P (black phosphorus, E parallel x, extrapolated to zero frequency, along x, 300 K) was studied experimentally, and its static permittivity equals 13.
As measured, Ge (p-type) is found to have a static permittivity of 16.